- CuInSe2 (film, polycrystalline, slightly Cu-poor, Cu/(In+Ga) 0.8-0.9): optical gap (experimental) 1.04 eV